Experimental results

## Mg2Si0.4Sn0.6 (polycrystal, 1.5e+20 carriers per cm³, n-type, Sb-doped x=0.0075, Mg 2.06, 298 K)
Experimental results
electron mobility: 80 cm²/(V s)